V2O3 (metallic state, above 550 K, Curie-Weiss fit with constant term, along c) | measured | Curie-Weiss temperature -740 K
Dy (P63/mmc) | measured | Curie-Weiss temperature 153 K
Gd1.02S0.90 | measured | Curie-Weiss temperature -115 K
K4MnCl6 (R-3c, powder, K4CdCl6 type, fit between 13 and 80 K) | measured | Curie-Weiss temperature -6 K